Experimental results

composition, source, size of the valence band offset [eV]
"Ge (with Si, Ge's edge is higher)", experimental, 0.17